Values from experiment

Researchers measured Li (heat of atomization, 300 K) and found that its cohesive energy is 38.4 kcal/mol. Researchers measured Sr (enthalpy of sublimation) and found that its cohesive energy is 39.1 kcal/mol. Researchers measured Be (298 K) and found that its cohesive energy is 77.5 kcal/mol. When Cd (enthalpy of atomization at 298.15 K, 298 K) is measured, the cohesive energy is 26.54 kcal/mol. When Ge (α (cubic), enthalpy of atomization, 298 K) is measured, the cohesive energy is 90 kcal/mol. When NaBr (298 K) is measured, the cohesive energy is 139.5 kcal/mol. When Cu (heat of vaporisation of the crystal) is measured, the cohesive energy is 81.7 kcal/mol. Researchers measured NaHSO4 (standard atomization enthalpy) and found that its cohesive energy is 651.4 kcal/mol.